ZrRuP is a metallic conductor, and has no energy gap. LaORuP has an energy gap of 0 eV. It is a metal.